Laboratory data

## EuO
Measured results
spin-wave stiffness: 11 meV Å²

## Fe (D0, low-temperature limit)
Measured results
spin-wave stiffness: 280 meV Å²

## La(Fe0.8Al0.2)13 (amorphous, from magnetization at 10 kOe)
Measured results
spin-wave stiffness: 52 meV Å²

## Ni (295 K)
Measured results
spin-wave stiffness: 458 meV Å²

## Fe
Measured results
spin-wave stiffness: 344 meV Å²

## Ni (extrapolated to 0 K, 0 K)
Measured results
spin-wave stiffness: 530 meV Å²

## Ni (295 K)
Measured results
spin-wave stiffness: 391 meV Å²